Reported measurements

When H2Si2O5 (monoclinic, P2/c) is measured, the monoclinic angle β is 104 °. When MgH(AsO4)(H2O)7 (roesslerite) is measured, the monoclinic angle β is 95 °. Researchers measured La2Si2O7 (powder, type G (pseudo-orthorhombic, P21/n)) and found that its monoclinic angle β is 90 °. When NaH3(SeO3)2 (I, P21/a axial setting, 298 K) is measured, the monoclinic angle β is 118 °.